Values from experiment

When ZnO (film, effective thin-film coefficient e31,f) is measured, the piezoelectric coefficient e31 is -0.6 C/m².

Researchers measured Pb(Zn0.3333Nb0.6667)0.92Ti0.08O3 ([001]C-poled) and found that its piezoelectric coefficient e31 is -5.1 C/m².